{"formula": "Fe (purified iron, 0.05% impurities)", "source": "experimental", "density [g/cm³]": 7.88}
{"formula": "Pt2FeCu (tulameenite, calculated from X-ray cell)", "source": "experimental", "density [g/cm³]": 15.62}
{"formula": "Th2S3 (orthorhombic, theoretical density)", "source": "experimental", "density [g/cm³]": 7.88}
{"formula": "C (Fd-3m, diamond, CVD and DC arc jet diamond)", "source": "experimental", "density [g/cm³]": 3.5}
{"formula": "Cr7C3", "source": "experimental", "density [g/cm³]": 6.85}
{"formula": "BaCO3 (Pnma, witherite, given as specific gravity)", "source": "experimental", "density [g/cm³]": 4.3}
{"formula": "W (bcc, pyrolytic deposit)", "source": "experimental", "density [g/cm³]": 19.3}
{"formula": "Mg3Bi2 (P-3m1, hexagonal)", "source": "experimental", "density [g/cm³]": 5.94}
{"formula": "K2Hg3Ge2Se8 (orthorhombic, calculated from lattice parameters)", "source": "experimental", "density [g/cm³]": 5.659}
{"formula": "CeO2 (cubic, listed as specific gravity)", "source": "experimental", "density [g/cm³]": 7.3}
{"formula": "Tl4GeSe4 (monoclinic, X-ray density)", "source": "experimental", "density [g/cm³]": 7.644}
{"formula": "ZnSe (P63mc, wurtzite)", "source": "experimental", "density [g/cm³]": 5.266}